Measured properties

- SbCl5(SCl4): melting point (measured) 125 °C
- Cu2.7As (β-domeykite): melting point (measured) 827 °C
- Ru (hcp): melting point (measured) 2310 °C
- Pd3Sb (approximate): melting point (measured) 1200 °C